Values from experiment

PbCrO4(Pb(OH)2) was studied experimentally, and its density equals 6.7 g/cm³. As measured, Cu (hard drawn) is found to have a density of 8.9 g/cm³. Cu2(UO2)2V2O8(OH)2(H2O)6 (P21/c, sengierite, from X-ray cell) was studied experimentally, and its density equals 4.1 g/cm³. As measured, Gd2SiO5 (GSO scintillator) is found to have a density of 6.7 g/cm³. PrSi2 (β) was studied experimentally, and its density equals 5.64 g/cm³. As measured, GaAs (cubic, 298 K) is found to have a density of 5.32 g/cm³. Fe3Al2(SiO4)3 (almandine) was studied experimentally, and its density equals 4.2 g/cm³. Po (simple cubic) was studied experimentally, and its density equals 9.2 g/cm³.